{"formula": "Si (singly negative vacancy term, at n = ni, for Sb)", "source": "lab-measured", "activation energy of diffusion [eV]": 4.08}
{"formula": "Fe (α, paramagnetic, for Fe)", "source": "lab-measured", "activation energy of diffusion [eV]": 2.4848}
{"formula": "Si (intrinsic, via neutral point defects, for Sb)", "source": "lab-measured", "activation energy of diffusion [eV]": 3.65}
{"formula": "ZnS (below 940 C, for Zn)", "source": "lab-measured", "activation energy of diffusion [eV]": 1.52}
{"formula": "SiO2 (amorphous, film, P2O5 vapor, N2, for P)", "source": "lab-measured", "activation energy of diffusion [eV]": 2.3}
{"formula": "Fe (fcc, for Ni)", "source": "lab-measured", "activation energy of diffusion [eV]": 2.7793}
{"formula": "Pb (for Pb)", "source": "lab-measured", "activation energy of diffusion [eV]": 1.2164}
{"formula": "LiF (for Li, 853 to 1003 K)", "source": "lab-measured", "activation energy of diffusion [eV]": 2}